Measured properties

- Ce3Al11: saturation moment per atom (experimental) 0.131 μB
- Fe (α): saturation moment per atom (experimental) 2.22 μB
- MnFe0.6Ga1.4O4 (spinel, slowly cooled): saturation moment per atom (experimental) 0.143 μB
- Co2ScGa (at 4.2 or 5 K): saturation moment per atom (experimental) 0.125 μB
- Er0.4Pr1.6Co13Fe3Mn (R-3m, Th2Zn17 type, 4.2 K): saturation moment per atom (experimental) 1.631 μB
- MnSi: saturation moment per atom (experimental) 0.2 μB
- Pr2Fe6Co8B (magnetization at 20 kOe, 77 K): saturation moment per atom (experimental) 1.7 μB
- Tb2Co7B3 (P6/mmm): saturation moment per atom (experimental) 1 μB
- ErCuAl (Fe2P type, printed per rare-earth atom): saturation moment per atom (experimental) 2.42 μB
- Rh0.98Mn1.04Sb0.98 (F-43m, C1b): saturation moment per atom (experimental) 1.16 μB
- Pr2Fe4Co10B (magnetization at 20 kOe, 77 K): saturation moment per atom (experimental) 1.6 μB
- MnV2O4: saturation moment per atom (experimental) 0.381 μB
- Fe0.96Ir0.04 (extrapolated to 0 K): saturation moment per atom (experimental) 2.25 μB
- Fe0.93Ru0.07 (0 K): saturation moment per atom (experimental) 2.18 μB
- Li0.5Fe1.75Ga0.75O4 (quenched from 1200 °C, 78 K): saturation moment per atom (experimental) 0.443 μB
- GdCo2B2: saturation moment per atom (experimental) 1.28 μB
- Co2VAl (L2_1/B2, partial B2 disorder): saturation moment per atom (experimental) 0.412 μB
- SrRuO3 (film, compressively strained epitaxial film, approximate): saturation moment per atom (experimental) 0.4 μB
- GdTiO3 (saturation at 6.0 T, 4.2 K): saturation moment per atom (experimental) 1.2 μB
- CrO2 (tetragonal): saturation moment per atom (experimental) 0.667 μB
- Co2CrAl (polycrystal, B2, not annealed): saturation moment per atom (experimental) 0.4 μB
- SmFe10SiC0.5 (spontaneous magnetization, 4.2 K): saturation moment per atom (experimental) 1.18 μB
- Ni (low temperature saturation): saturation moment per atom (experimental) 0.606 μB
- Ni (from saturation magnetisation, given as unpaired spins per atom): saturation moment per atom (experimental) 0.6 μB
- NpNi2 (polycrystal, Laves phase, extrapolated to saturation, 5 K): saturation moment per atom (experimental) 0.367 μB
- MnPt3 (Pm-3m, Cu3Au type, 77 K): saturation moment per atom (experimental) 1.03 μB
- Tb (α', ferromagnetic moment at about 0 K): saturation moment per atom (experimental) 9.34 μB
- La0.7Sr0.3MnO3 (4.2 K): saturation moment per atom (experimental) 0.7 μB
- Ni (net of 3d spin, 3d orbital and 4s parts): saturation moment per atom (experimental) 0.606 μB
- GdZn (printed per Gd atom): saturation moment per atom (experimental) 3.75 μB
- CsNiF3 (not the form ordering near 2.7 K, 4.2 K): saturation moment per atom (experimental) 0.12 μB
- Co2Fe0.5Mn0.5Si (film, Heusler, epitaxial film): saturation moment per atom (experimental) 1.38 μB